Na2CO3(H2O)10 | measured | density 1.4 g/cm³
Cr7C3 (trigonal) | measured | density 6.9 g/cm³
TmCl3(H2O)6 | measured | density 2.6 g/cm³
Al2CoCrCuFeNi (bcc) | measured | density 6.7 g/cm³
PbS (Fm-3m, galena, mineral specific gravity) | measured | density 7.5 g/cm³
K2Co(SeO4)2(H2O)6 (298 K) | measured | density 2.5 g/cm³
BaMn0.5Re0.5O3 (perovskite, from unit-cell volume) | measured | density 7.4 g/cm³
K2Ni(SO4)2 | measured | density 3.1 g/cm³